When SrMnO3 (perovskite) is measured, the Néel temperature is 260 K.